SrF2 (Fm-3m, fluorite, 298 K) | experimental | zone-centre LO phonon 382 cm⁻¹